Some typical values of the band gap are 3.1 eV for LaOCuS, 3.6 eV for ZnTm2S4, 1.59 eV for Cu2MnSnS4 and 2.14 eV for HgEuSnS4.